Measured properties

- Sn (typical value): Vickers hardness (lab-measured) 5 kgf/mm²
- Nb (polycrystal, HV 0.2, sintered, cross-rolled to 0.25 mm, annealed 1170 °C 35 min): Vickers hardness (lab-measured) 83 kgf/mm²
- Ag0.885Mn0.115 (6.2 wt% Mn): Vickers hardness (lab-measured) 40 kgf/mm²
- B4C (HV1, typical mean value): Vickers hardness (lab-measured) 3700 kgf/mm²
- NbC (Fm-3m, NaCl type, 50 g load): Vickers hardness (lab-measured) 2400 kgf/mm²
- CsBr (literature value): Vickers hardness (lab-measured) 17 kgf/mm²
- MnO2 (pyrolusite, average, perpendicular to fibers): Vickers hardness (lab-measured) 76 kgf/mm²
- WC (film, ion-plated coating, 1-4 um thick): Vickers hardness (lab-measured) 2300 kgf/mm²
- Al5Nb14Ti45V5Zr31 (bcc): Vickers hardness (lab-measured) 262 kgf/mm²
- C (graphite): Vickers hardness (lab-measured) 25 kgf/mm²
- Cu (approximate): Vickers hardness (lab-measured) 37 kgf/mm²
- AlN: Vickers hardness (lab-measured) 1200 kgf/mm²